Laboratory data

Ti3Sb (Pm-3n, A15) | measured | unit cell a = 5.222 Å
PrBa2SbO6 (Fm-3m) | measured | unit cell a = 8.572 Å
Cr2MgO4 (Fd-3m, spinel structure) | measured | unit cell a = 8.31 Å
BiSe (Fm-3m, halite, 298 K) | measured | unit cell a = 5.99 Å
Ag3PO4 (cubic) | measured | unit cell a = 6.004 Å
BaAl2Si3O10(H2O)3.7 (edingtonite, orthorhombic, 100 K) | measured | unit cell a = 9.536 Å, b = 9.649 Å, c = 6.496 Å
KMn8O16 (cryptomelane, ideal formula) | measured | unit cell a = 9.956 Å, b = 2.87 Å, c = 9.706 Å
TiPd (Pm-3m, cubic B2 (CsCl type), 973 K) | measured | unit cell a = 3.18 Å